Experimental results

As measured, ZnSe (Irtran 4, 298 K) is found to have a Young's modulus of 71 GPa. Pb was studied experimentally, and its Young's modulus equals 15.2 GPa. As measured, SiO2 (298 K) is found to have a Young's modulus of 94 GPa. As measured, Ti65Zr17Nb18 (polycrystal, bcc, nanogranular, cold rolled and annealed) is found to have a Young's modulus of 58 GPa. Cu (polycrystal, electrodeposited, pyrophosphate bath, as deposited) was studied experimentally, and its Young's modulus equals 117 GPa. As measured, Co75B10Si15 (amorphous) is found to have a Young's modulus of 160 GPa. Mg (minimum over all directions, along 53.75 deg from c, 293 K) was studied experimentally, and its Young's modulus equals 42.86 GPa. As measured, ZrNiSn (polycrystal, half-Heusler, hot-pressed) is found to have a Young's modulus of 241.1 GPa. Mo (wire, 99.9 wt.% Mo, 298 K) was studied experimentally, and its Young's modulus equals 343 GPa. As measured, TiB2 (ceramic, indicative value) is found to have a Young's modulus of 556 GPa. Al (fibre or wire) was studied experimentally, and its Young's modulus equals 63 GPa. Fe (polycrystal, α (bcc), approximate value) was studied experimentally, and its Young's modulus equals 210 GPa. As measured, Fe3Al (Fm-3m, DO3) is found to have a Young's modulus of 140 GPa. As measured, C (diamond, natural diamond) is found to have a Young's modulus of 1140 GPa. As measured, ZnS (polycrystal, CVD standard grade) is found to have a Young's modulus of 74.5 GPa. Pd was studied experimentally, and its Young's modulus equals 125 GPa. Au (fcc) was studied experimentally, and its Young's modulus equals 78 GPa. As measured, FeS2 (Pa-3, pyrite, along [100]) is found to have a Young's modulus of 346.2 GPa. Nb (298 K) was studied experimentally, and its Young's modulus equals 97 GPa. Ti0.7287Nb0.1980Ta0.0386Zr0.0348 (Im-3m, polycrystal, β (bcc), composition converted from wt%) was studied experimentally, and its Young's modulus equals 50 GPa. As measured, GaP is found to have a Young's modulus of 103 GPa. Si (film, polycrystalline silicon) was studied experimentally, and its Young's modulus equals 161 GPa. Mo (bcc) was studied experimentally, and its Young's modulus equals 324.1 GPa. Ag (99.9+ purity) was studied experimentally, and its Young's modulus equals 75.8 GPa.